Experimental results

In the laboratory, SiC (4H, donor density about 1e16 cm-3) shows an electron mobility of 800 cm²/(V s). In the laboratory, ZnO (film, undoped, RF sputtered film, approximate value, Hall) shows an electron mobility of 30 cm²/(V s). According to lab measurements, InP (film, 1e+14 carriers per cm³, undoped, MOVPE, 300 K) has an electron mobility of 5500 cm²/(V s). According to lab measurements, GaN (P63mc, 1e+17 carriers per cm³, wurtzite, 300 K) has an electron mobility of 600 cm²/(V s). In the laboratory, Ge (pure, intrinsic, 300 K) shows an electron mobility of 3900 cm²/(V s). In the laboratory, GaN (298 K) shows an electron mobility of 1250 cm²/(V s). In the laboratory, Si (1e+18 carriers per cm³, n-type, low field) shows an electron mobility of 230 cm²/(V s). According to lab measurements, GaAs (zincblende, 300 K) has an electron mobility of 8000 cm²/(V s).